For SrHgSnS4, the band gap is approximately 2.72 eV. What is the band gap of BaMnSnS4? It is 1.9 eV. The band gap of Li2CdSnSe4 is around 2.2 eV. With a band gap of approximately 1.5 eV, Tl4SnSe4 is a semiconductor.